Sr (fcc) by measurement -> work function 2.35 eV
La0.9Y0.1B6 (polycrystal, effective, extrapolated to 0 K from 1435-1720 K) by measurement -> work function 2.77 eV